Laboratory data

## Y3Al5O12 (Ia-3d, garnet)
Lab-measured results
elastic constant C44: 115 GPa